Reported measurements

Task: give the experimental result for Al2O3 (ceramic, 99.7 grade).
Answer: Young's modulus 350 GPa

Task: give the experimental result for BaTiO3 (typical value for poled transducer material).
Answer: Young's modulus 110 GPa

Task: give the experimental result for Be (350 K).
Answer: Young's modulus 285 GPa

Q: What Young's modulus has been measured for As2S3 (amorphous, 298 K)?
A: 15.9 GPa.